According to lab measurements, Sm2SiO4Se (orthorhombic, calculated from X-ray cell) has a density of 6.595 g/cm³.

In the laboratory, Ag8SnSe6 (directly measured density, 298 K) shows a density of 7.01 g/cm³.

According to lab measurements, Mg3Bi2 (298 K) has a density of 5.945 g/cm³.

In the laboratory, Cu(IO3)2(H2O) (triclinic) shows a density of 4.872 g/cm³.

According to lab measurements, Ba(H2PO4)2 has a density of 2.87 g/cm³.

In the laboratory, CaTiO3 (orthorhombic perovskite) shows a density of 4.03 g/cm³.

In the laboratory, KHoO2 (R-3m, α-NaFeO2 type) shows a density of 6.15 g/cm³.

In the laboratory, Al4C3 (hexagonal, 298 K) shows a density of 2.95 g/cm³.